Reported measurements

Measurements on Ge (for In) yield an activation energy of diffusion of 3.03 eV.